formula & method & shear modulus [GPa] \\
\hline
Mg2SiO4 (forsterite, 300 K) & experiment & 81.3 \\
Pd & experiment & 49.03 \\